{"formula": "NaF (n_infinity, electronic long-wavelength limit)", "source": "experimental", "refractive index": 1.32}
{"formula": "P (at 589 nm, biaxial form, middle principal value)", "source": "experimental", "refractive index": 3.2}